Laboratory data

composition, source, quadrupole splitting [mm/s]
"NpAl2 (for Np, 4.2 K)", experimental, 0.55
"FeSe2 (Pnnm, marcasite, for Fe)", experimental, 0.584
"Fe3Al2(SiO4)3 (Ia-3d, almandine, for Fe)", experimental, 3.65
"FeCO3 (siderite, for Fe)", experimental, 1.78
"Fe(PO2F2)3 (for Fe, 123 K)", experimental, 0.36
"CaFeAlSiO6 (pyroxene, octahedral Fe3+, for Fe, 298 K)", experimental, 0.99
"FeS2 (Pa-3, powder, pyrite, minor phase in ball-milled Fe-S mixture, for Fe, 298 K)", experimental, 0.62
"ZnS (P63mc, wurtzite, 1-5% Fe impurity, doublet, for Fe, 300 K)", experimental, 0.56
"Mn3(Fe(CN)6)2 (for Fe, 80 K)", experimental, 0.755
"BaFe2As2 (Fmmm, orthorhombic, magnetically ordered state, for Fe, 77 K)", experimental, 0.03
"KFeS2 (for Fe, 298 K)", experimental, 0.53
"Ba2FeS3 (for Fe, 78 K)", experimental, 2.64
"OsP2 (186Os 137.16 keV line, as eQVzz/4 with asymmetry factor, for Os)", experimental, 3.68
"Lu2Fe14B (16k2 site, for Fe, 298 K)", experimental, 0.08
"SnF2 (monoclinic, for Sn)", experimental, 1.8
"BaFe12O19 (ceramic, 2a octahedral site, for Fe)", experimental, 0.098
"Y2Fe14B (4c site, for Fe, 298 K)", experimental, 0.13
"FeOOH (Pnma, goethite, paramagnetic state, for Fe, 420 K)", experimental, 0.6
"NH4SnF3 (for Sn, 80 K)", experimental, 1.88
"KAu(CN)4 (liquid helium temperature, for Au)", experimental, 6.9
"Be3Al2Si6O18 (beryl (emerald), Fe2+ impurity at octahedral Al site, natural emerald, non-irradiated, for Fe, 298 K)", experimental, 2.71
"Fe0.928O (powder, wüstite, Fe3+ tetrahedral-site doublet, ball-milled powder, for Fe)", experimental, 0.57
"Fe2O3 (α (hematite), for Fe, 298 K)", experimental, 0.24
"FeOOH (lepidocrocite, for Fe, 77 K)", experimental, 0.55
"YBa2(Cu0.985Fe0.015)3O7 (123, doublet 1, 66% area; oxygen content 7-δ, for Fe, 298 K)", experimental, 1
"FeTiO3 (R-3, polycrystal, ilmenite, Fe2+ site, given as half e2qQ, for Fe, 5 K)", experimental, 1.44
"FeAl2O4 (Fd-3m, spinel, Fe2+ on B site, for Fe)", experimental, 2.76
"Li0.5Mg0.3Cr1.25Fe1.05O4 (ceramic, spinel, tetrahedral A site, magnetic sextet, for Fe, 77 K)", experimental, 0.01
"FeSn2 (for Fe, 300 K)", experimental, 0.01
"GdCo3FeB (2c site, for Fe, 298 K)", experimental, 0.895
"Ga19.6Te78.4Fe2 (amorphous, rapidly quenched, for Fe)", experimental, 0.35
"FeSbO4 (tripuhyite, Fe3+ site, for Fe)", experimental, 0.72